When Nb2O5 (monoclinic) is measured, the unit cell is a = 28.93 Å, b = 3.827 Å, c = 17.58 Å.